Measured properties

## Al (from elastic constants at 0 K, elastic)
Lab-measured results
Debye temperature: 430 K

## Nb
Lab-measured results
Debye temperature: 281 K

## Na (Im-3m, bcc, from elastic data, elastic)
Lab-measured results
Debye temperature: 164 K

## Ir (Debye fit near T/theta = 0.3, calorimetric)
Lab-measured results
Debye temperature: 290 K

## W (from low-temperature heat capacity, 5-15 K, calorimetric)
Lab-measured results
Debye temperature: 378 K

## InSb (F-43m, sphalerite, equivalent Debye temperature from Cv at T, calorimetric, 80 K)
Lab-measured results
Debye temperature: 236 K

## AlAs (F-43m, zincblende)
Lab-measured results
Debye temperature: 450 K

## NiO (Fm-3m, NaCl structure, from measured elastic constants, elastic)
Lab-measured results
Debye temperature: 578 K

## Ba8Cu5Si41 (clathrate type-I, diffraction)
Lab-measured results
Debye temperature: 420 K

## WB (calorimetric)
Lab-measured results
Debye temperature: 391 K

## Ti0.95Al0.05 (α, calorimetric)
Lab-measured results
Debye temperature: 427 K

## GaP
Lab-measured results
Debye temperature: 450 K

## Si (amorphous, calorimetric)
Lab-measured results
Debye temperature: 528 K

## LiF (limit T to 0 K, elastic)
Lab-measured results
Debye temperature: 734 K

## NaCl (Fm-3m, NaCl structure, near 0 K, elastic, 0 K)
Lab-measured results
Debye temperature: 320.8 K

## Pu (α, high-temperature value, from half the Debye temperature up to it, calorimetric)
Lab-measured results
Debye temperature: 175 K

## C36Rb (calorimetric)
Lab-measured results
Debye temperature: 353.5 K

## YBa2Cu3O7 (calorimetric)
Lab-measured results
Debye temperature: 375 K

## Si (300 K)
Lab-measured results
Debye temperature: 692 K

## MoSi2 (from fit to resistivity curve, along [110], resistivity)
Lab-measured results
Debye temperature: 580 K

## Mn0.79V0.23O (Fm-3m, NaCl type)
Lab-measured results
Debye temperature: 412 K

## CsI
Lab-measured results
Debye temperature: 102 K

## K (from heat capacity at T near half the Debye temperature, calorimetric)
Lab-measured results
Debye temperature: 99 K

## RbCl (near 0 K, from T^3 law, calorimetric)
Lab-measured results
Debye temperature: 165 K

## Pd (bulk value)
Lab-measured results
Debye temperature: 274 K

## MgO (approximate value, calorimetric)
Lab-measured results
Debye temperature: 773 K

## Ba8Ga15.88Si30.12 (powder, type-I clathrate, diffraction)
Lab-measured results
Debye temperature: 317 K

## TiO2 (approximate)
Lab-measured results
Debye temperature: 758 K

## Fe (mean value fitted over temperature range, calorimetric, 32 to 95 K)
Lab-measured results
Debye temperature: 453 K

## UO2 (elastic)
Lab-measured results
Debye temperature: 385 K

## Dy (measured at about half the Debye temperature)
Lab-measured results
Debye temperature: 210 K

## Ge (zero-temperature value, extrapolated from 4 K, elastic)
Lab-measured results
Debye temperature: 373.36 K